Measured properties

## KMn8O16 (powder, cryptomelane, monoclinic, natural K-deficient sample with minor Na, Ca, Al)
Measured results
unit cell: a = 9.97 Å, b = 2.86 Å, c = 9.69 Å

## Mg0.648Mn0.162Fe2.190O4 (Fd-3m, ceramic, spinel, after successive anneals, last in air at 600 C, oxygen content 4+gamma)
Measured results
unit cell: a = 8.38 Å

## FeAs2 (marcasite type)
Measured results
unit cell: a = 2.86 Å

## Pa (α, body-centered tetragonal)
Measured results
unit cell: a = 3.93 Å, c = 3.24 Å